Experimental results

When Au(OH)3 (298 K) is measured, the formation enthalpy is -100 kcal/mol. Researchers measured PbCl2 (PbCl2 type, 298 K) and found that its formation enthalpy is -85.9 kcal/mol. When NaH2PO2 (298 K) is measured, the formation enthalpy is -200.5 kcal/mol. When RbCl (298 K) is measured, the formation enthalpy is -105.1 kcal/mol. When LiBO2 (298 K) is measured, the formation enthalpy is -246.7 kcal/mol. Researchers measured P4S5 (298 K) and found that its formation enthalpy is -72.8 kcal/mol. When MnO2 (298 K) is measured, the formation enthalpy is -123 kcal/mol. Researchers measured CaMgSi2O6 (diopside, 298 K) and found that its formation enthalpy is -765.4 kcal/mol. When NbCo3 (298 K) is measured, the formation enthalpy is -14.1 kcal/mol. Researchers measured Ca10(OH)2(PO4)6 (hydroxyapatite) and found that its formation enthalpy is -3218.9 kcal/mol. Researchers measured CaHPO4(H2O)2 (298 K) and found that its formation enthalpy is -576 kcal/mol. Researchers measured OsO4 (298 K) and found that its formation enthalpy is -94.1 kcal/mol.